compound	refractive index (measured)
CdTe (F-43m, at 1000 nm, zincblende)	2.8
Ce(NO3)3(H2O)4 (at 589 nm, middle principal value)	1.6
MgAl2O4 (at 1529.58 nm, spinel)	1.7
Au (film, at 1950 nm, 298 K)	1.3
Mg2B8O14(H2O)5 (at 589 nm, halurgite, least principal value)	1.5
ZrSiO4 (at 589 nm, zircon, single value listed)	1.9
SrTiO3 (at 589 nm, Verneuil boule)	2.4
CaFeSi2O6 (C2/c, at 589 nm, hedenbergite, middle principal value)	1.7
CdTe (near the band gap, on its long-wavelength side, 300 K)	2.8
CaZn2(PO4)2(H2O)2 (at 589 nm, parascholzite, least principal value)	1.6
KI (at 28000 nm)	1.6
CaBa(CO3)2 (at 589 nm, alstonite, natural, about 10% Sr on Ba site, middle principal value)	1.7
C0.683H0.317 (amorphous, film, a-C:H, from n-hexane, 400 V bias)	2
Pd2Si (at 399.9 nm, hexagonal, in the basal plane)	1.7
MgF2 (at 706.525 nm, in the basal plane, 294 K)	1.4
K2Zn(SO4)2(H2O)6 (at 718 nm, greatest principal value)	1.5